{"formula": "CsZnTbSe3 (orthorhombic, 153 K)", "source": "experimental", "unit cell": "a = 4.151 Å, b = 15.785 Å, c = 10.963 Å"}
{"formula": "Mn(OH)2 (P-3m1, pyrochroite)", "source": "experimental", "unit cell": "a = 3.315 Å, c = 4.74 Å"}
{"formula": "Pb3Sb2S6 (falkmanite, monoclinic)", "source": "experimental", "unit cell": "b = 23.475 Å"}
{"formula": "CaH2 (orthorhombic)", "source": "experimental", "unit cell": "a = 5.925 Å, b = 3.581 Å, c = 6.776 Å"}
{"formula": "Ca5(PO4)3F (apatite)", "source": "experimental", "unit cell": "a = 9.35 Å, c = 6.87 Å"}
{"formula": "YbSbPt (F-43m, half-Heusler MgAgAs type)", "source": "experimental", "unit cell": "a = 6.462 Å"}
{"formula": "Ni5Si8O21(H2O)8 (hexagonal)", "source": "experimental", "unit cell": "a = 5.34 Å, c = 7.26 Å"}
{"formula": "NbAs (I41md, NbAs type)", "source": "experimental", "unit cell": "a = 3.452 Å, c = 11.68 Å"}
{"formula": "Ge (rounded value)", "source": "experimental", "unit cell": "a = 5.7 Å"}
{"formula": "Mo0.7Nb0.3Si2 (powder, hexagonal)", "source": "experimental", "unit cell": "a = 4.666 Å, c = 6.532 Å"}
{"formula": "Na2KSb (Fm-3m, film, DO3 type, cubic, in multialkali photocathode)", "source": "experimental", "unit cell": "a = 7.73 Å"}
{"formula": "Cs2(AuI2)(AuI4) (I4/mmm, powder, tetragonal distorted perovskite)", "source": "experimental", "unit cell": "a = 8.284 Å, c = 12.092 Å"}
{"formula": "SnSe (film)", "source": "experimental", "unit cell": "a = 11.47 Å, b = 4.152 Å, c = 4.439 Å"}
{"formula": "K2NpF6 (powder, α, fluorite type, face-centered cubic)", "source": "experimental", "unit cell": "a = 5.905 Å"}
{"formula": "FeVO4 (FeVO4-I, triclinic)", "source": "experimental", "unit cell": "a = 6.719 Å, b = 8.06 Å, c = 9.254 Å"}
{"formula": "SmTaO4", "source": "experimental", "unit cell": "c = 5.081 Å"}
{"formula": "TlCu3Se2", "source": "experimental", "unit cell": "a = 15.213 Å, b = 4.012 Å, c = 8.394 Å"}
{"formula": "K3Ti8O17", "source": "experimental", "unit cell": "a = 15.68 Å, b = 3.809 Å, c = 12.06 Å"}
{"formula": "Li0.135Ni0.865O1.097 (NaCl-type, 298 K)", "source": "experimental", "unit cell": "a = 4.14 Å"}
{"formula": "Cu0.3PbMo6S8", "source": "experimental", "unit cell": "a = 9.27 Å, c = 11.47 Å"}
{"formula": "MoC (face-centred cubic, quenched from Mo-C melt, alongside Mo2C)", "source": "experimental", "unit cell": "a = 4.28 Å"}
{"formula": "Na7Al5Si7O24(CO3)(H2O)3 (P63mc, cancrisilite)", "source": "experimental", "unit cell": "a = 12.575 Å, c = 5.105 Å"}
{"formula": "Sn (Fd-3m, gray tin, diamond, 298 K)", "source": "experimental", "unit cell": "a = 6.46 Å"}
{"formula": "Tb3Fe5O12 (Ia-3d, polycrystal, garnet, 614 K)", "source": "experimental", "unit cell": "a = 12.47 Å"}